## EuMnO3 (relative to 151Sm (SmF3) source, for Eu, 294.8 K)
Lab-measured results
isomer shift: 0.71 mm/s

## SbBr3 (polycrystal, relative to InSb at 20 K, for Sb, 20 K)
Lab-measured results
isomer shift: -6.1 mm/s

## Sm2Fe17N2.61 (powder, 18h site, against α-Fe at room temperature, for Fe, 85 K)
Lab-measured results
isomer shift: 0.21 mm/s

## YSr2Cu2.8Fe0.2O7 (relative to alpha-Fe; doublet III, octahedral Fe on Cu(1) site; oxygen content nominal, for Fe, 298 K)
Lab-measured results
isomer shift: 0.14 mm/s

## Mn1.6Cd0.4Sb2O7 (pyrochlore, relative to SnO2 (121Sn source), for Sb, 4.2 K)
Lab-measured results
isomer shift: 0 mm/s

## FeC0.052 (Fm-3m, austenite, vs alpha-Fe at room temperature; Fe with one nearest C (ordered-model fit), for Fe)
Lab-measured results
isomer shift: 0.01 mm/s

## K0.9Na0.1Mg1.4Fe0.9Al4.4Si10.3O30 (osumilite, against Fe metal; channel Fe2+, for Fe, 298 K)
Lab-measured results
isomer shift: 1.1 mm/s

## Fe2O3 (γ (spinel), B site, relative to iron metal, for Fe, 298 K)
Lab-measured results
isomer shift: 0.41 mm/s

## TmFe4B (against alpha-Fe, 2d+2c sites, 2 B neighbours, for Fe, 300 K)
Lab-measured results
isomer shift: -0.2 mm/s

## EuSO4 (Pnma, BaSO4 type, against Eu2O3, 151Eu 21.6 keV, for Eu, 4.2 K)
Lab-measured results
isomer shift: -15 mm/s

## SnO (tetragonal, crystalline; relative to CaSnO3 at room temperature, for Sn, 77 K)
Lab-measured results
isomer shift: 2.7 mm/s

## EuS (151Eu, Eu2+, against Eu2O3, for Eu, 4.2 K)
Lab-measured results
isomer shift: -13 mm/s